formula, source, refractive index
"Ba2NaNb5O15 (at 1064.2 nm, along a)", measured, 2.258
"LiSrAlF6 (Cr-doped, in 780-1010 nm laser range)", measured, 1.41
"O2 (solid, 4 K)", measured, 1.25
"KMg3AlSi3O10F2 (at 589 nm, monoclinic fluorphlogopite, middle principal value)", measured, 1.545